Researchers measured Ce2Au3Sn6 (polycrystal) and found that its Néel temperature is 2.5 K.

Researchers measured YbCrO3 (Pnma, orthorhombically distorted perovskite, Cr sublattice, weak ferromagnetic component) and found that its Néel temperature is 118 K.